SbI3(S8)3 is a semiconductor with a forbidden gap of around 2.52 eV.

La2C2I2 is a metallic conductor, and has no forbidden gap.